By experiment, one obtains for Ni13P3Sn8 (T4, triclinic Ni13P3Sn8 type) a unit cell of b = 21.498 Å.
By experiment, one obtains for B (β-tetragonal) a unit cell of a = 10.061 Å, c = 14.21 Å.
By experiment, one obtains for Yb3Zn17 (Im-3, powder, Ru3Be17 type) a unit cell of a = 14.291 Å.
By experiment, one obtains for PbTiO3 (film, solution-deposited film on platinized Si) a unit cell of a = 3.928 Å.
Measurements on Ca2SiO4 (γ) yield a unit cell of a = 5.08 Å, b = 6.76 Å, c = 11.22 Å.
By experiment, one obtains for Ca0.5Zr2P3O12 (powder, NASICON (NZP) type) a unit cell of a = 8.8 Å, c = 22.8 Å.
By experiment, one obtains for RbH2PO4 (at the phase transition temperature, 147 K) a unit cell of a = 7.586 Å, c = 7.25 Å.
By experiment, one obtains for NaAlGe (P4/nmm, anti-PbFCl type) a unit cell of a = 4.163 Å, c = 7.415 Å.
By experiment, one obtains for CaH2 (orthorhombic) a unit cell of a = 5.936 Å, b = 6.838 Å, c = 3.6 Å.
By experiment, one obtains for FeRh0.96Pd0.04 (Pm-3m, film, CsCl type, out-of-plane, 100 nm polycrystalline film on PMN-PT, zero electric field, 298 K) a unit cell of c = 2.993 Å.
By experiment, one obtains for AlN (P63mc, wurtzite, along a) a unit cell of a = 3.112 Å.
Measurements on HfC0.60 (Fm-3m, B1 (NaCl)) yield a unit cell of a = 4.602 Å.
Measurements on LiCoO2 (R-3m, polycrystal, layered R-3m) yield a unit cell of a = 2.813 Å, c = 14.042 Å.
Measurements on NaSbTe2 (cubic, metastable, quenched) yield a unit cell of a = 6.327 Å.
By experiment, one obtains for Ni3Sn (P63/mmc, DO19 (r)) a unit cell of a = 5.286 Å, c = 4.243 Å.
By experiment, one obtains for ZnMn2O4 (tetragonally distorted spinel) a unit cell of c = 9.224 Å.
By experiment, one obtains for Tl9BiTe6 (polycrystal) a unit cell of c = 13.06 Å.
By experiment, one obtains for LaKMnMoO6 (polycrystal, orthorhombic double perovskite, 298 K) a unit cell of a = 10.437 Å, b = 9.972 Å, c = 13.07 Å.
By experiment, one obtains for GdN (298 K) a unit cell of a = 4.986 Å.
By experiment, one obtains for C (P63/mmc, graphite) a unit cell of a = 2.455 Å, c = 6.69 Å.
By experiment, one obtains for Fe2Al9Si4O22(OH)2 (staurolite, 298 K) a unit cell of a = 7.9 Å, b = 16.65 Å, c = 5.63 Å.
Measurements on CaZrO3 (GdFeO3-type orthorhombic perovskite, 298 K) yield a unit cell of a = 5.591 Å, b = 5.761 Å, c = 8.017 Å.
Measurements on NiFe1.50Al0.50O4 (annealed) yield a unit cell of a = 8.271 Å.
Measurements on CaHfO3 (orthorhombic perovskite) yield a unit cell of a = 5.568 Å, b = 5.732 Å, c = 7.984 Å.
By experiment, one obtains for Ce2(Co0.83Mn0.17)17 (P63/mmc, Th2Ni17 type, approximate composition) a unit cell of a = 8.392 Å, c = 8.23 Å.
By experiment, one obtains for K1.38Mg0.69Sn2.31S6 (hexagonal) a unit cell of a = 3.675 Å, c = 16.827 Å.
By experiment, one obtains for Sc2S3 (powder, pseudo-cubic subcell) a unit cell of a = 5.18 Å.
By experiment, one obtains for Pr (P63/mmc, α, 4H, 298 K) a unit cell of a = 3.673 Å, c = 11.835 Å.
By experiment, one obtains for NiF2 (P42/mnm, rutile) a unit cell of a = 4.65 Å, c = 3.08 Å.
By experiment, one obtains for Os (P63/mmc, hcp, 298 K) a unit cell of a = 2.734 Å.
By experiment, one obtains for PrVO3 (orthorhombic) a unit cell of a = 5.472 Å, b = 5.529 Å, c = 7.774 Å.
By experiment, one obtains for CsEr(SO4)2(H2O)4 a unit cell of a = 6.467 Å, b = 18.981 Å, c = 8.75 Å.